Task: give the experimental result for FeAl7(PO4)4(PO3OH)2(OH)8(H2O)16 (matulaite, calculated from X-ray cell).
Answer: density 2.3 g/cm³

Task: give the experimental result for (CaSO4)2H2O (C2, bassanite, from X-ray cell).
Answer: density 2.7 g/cm³

Task: give the experimental result for CaO (Fm-3m, lime).
Answer: density 3.4 g/cm³

Q: What density has been measured for Th2GeSe5 (tetragonal, calculated from lattice parameters)?
A: 8.1 g/cm³.